Values from experiment

compound, source, Young's modulus [GPa]
"Gd3Ga5O12 (garnet, Hill average of single-crystal stiffnesses, 298 K)", experimental, 226.2
"TiB2 (polycrystal, purity > 98%, 1273 K)", experimental, 534
"C (Fd-3m, diamond, isotropic aggregate from single-crystal elastic constants)", experimental, 1141
"Cu3Sn (ε, orthorhombic)", experimental, 133.49
"FeS2 (pyrite, crystals possibly twinned, along [100])", experimental, 346.2
Ni, experimental, 199.5
"Ru (P63/mmc, close-packed hexagonal)", experimental, 412
Nb2AlC (211 MAX phase), experimental, 286
SnSe (α), experimental, 39
"Al2O3 (pore-free, uncracked)", experimental, 378
WC, experimental, 721
Cu (4.2 K), experimental, 150
"Cu (polycrystal, quasistatic, commercial heat-exchanger material, 425 K)", experimental, 106
Cu (along [111]), experimental, 194
"Al2O3 (ceramic, grain size 0.5 um, about 99.95% dense)", experimental, 400
"Si (Fd-3m, diamond, derived from measured elastic compliances, along [110], 298 K)", experimental, 169